Laboratory data

CsBr (Pm-3m, CsCl type, at 970 kHz) | experimental | static permittivity 6.5
BaTiO3 (ceramic) | experimental | static permittivity 2000
GaAs (at 10 GHz, high resistivity, 298 K) | experimental | static permittivity 13
Ca3TaGa3Si2O14 (ordered langasite type, along a, 298 K) | experimental | static permittivity 18
AlN (P63mc, wurtzite, along c, 300 K) | experimental | static permittivity 11
Cu2S (chalcocite, real part at 2.45 GHz, lossy mineral sample, 473 K) | experimental | static permittivity 15
LaNbO4 (ceramic, microwave frequency) | experimental | static permittivity 20
SiO2 (amorphous, silica glass, at 100 MHz, 293 K) | experimental | static permittivity 3.8
Si3N4 (P63/m, β, at 10 GHz) | experimental | static permittivity 9.1
CdS (P63mc, wurtzite, clamped, in the basal plane) | experimental | static permittivity 8
SiO (film, thin-film capacitor dielectric) | experimental | static permittivity 6
MgF2 (film, at 0.1 kHz, thin film) | experimental | static permittivity 4.9
SiO2 (quartz, AT-cut plate normal, unclamped) | experimental | static permittivity 4.6
InP (F-43m, zincblende, 300 K) | experimental | static permittivity 13
Ba0.81Ca0.19TiO3 (ceramic, poled, K3 along poling axis, along c, 298 K) | experimental | static permittivity 810
K0.8Na0.2NbO3 (orthorhombic, [001]c-poled multidomain, free (constant stress), along [100]) | experimental | static permittivity 390